- (Bi3TiNbO9)2(Bi4Ti3O12) (film, 2-1 intergrowth natural superlattice, at 1 MHz, film on Pt-coated Si): static permittivity (measured) 350